Experimental results

Experiments find that Mg2SiO4 (Pnma, α, olivine) has a shear modulus of 81 GPa. Experiment gives Al (approximate) a shear modulus of 25 GPa. Experiments find that Pt0.798Ir0.202 (Pt-20 wt% Ir) has a shear modulus of 86 GPa. Experiments find that Fe0.92O (wüstite, Hill average from single-crystal moduli, 298 K) has a shear modulus of 46 GPa. Experiments find that CaO (lime, Voigt-Reuss-Hill average, 298 K) has a shear modulus of 81 GPa. Experiments find that TiO2 (P42/mnm, polycrystal, rutile, 298 K) has a shear modulus of 112 GPa. Experiment gives Ti2AlC (ceramic) a shear modulus of 116 GPa. Experiment gives W (Im-3m, bcc) a shear modulus of 151 GPa. Experiment gives MnO (Fm-3m, manganosite, Hill average from single-crystal moduli, 298 K) a shear modulus of 69 GPa. Experiment gives Mg (291 K) a shear modulus of 19 GPa. Experiment gives Be (298 K) a shear modulus of 142 GPa. Experiment gives Al (along [100]) a shear modulus of 28 GPa. Experiments find that AlN (P63mc, wurtzite) has a shear modulus of 131 GPa. Experiments find that ZrC (carbon-deficient, C/Zr 0.94-0.89, 298 K) has a shear modulus of 172 GPa. Experiment gives Al2O3 (ceramic, 99.9% purity) a shear modulus of 155 GPa. Experiment gives W (maximum over crystal directions) a shear modulus of 151 GPa. Experiments find that HfN (cubic) has a shear modulus of 202 GPa. Experiment gives Al2SiO5 (andalusite, isotropic average, 298 K) a shear modulus of 99 GPa. Experiment gives MgSiO3 (polycrystal, enstatite, polycrystalline average, 298 K) a shear modulus of 76 GPa. Experiments find that Zr (P63/mmc, hcp, textured rod samples, in the basal plane, 273 K) has a shear modulus of 34 GPa. Experiment gives Be (fiber) a shear modulus of 135 GPa. Experiments find that Ta (bcc) has a shear modulus of 69 GPa. Experiments find that H2O (ice) has a shear modulus of 3.5 GPa. Experiments find that SiO2 (amorphous, 1271 K) has a shear modulus of 34 GPa.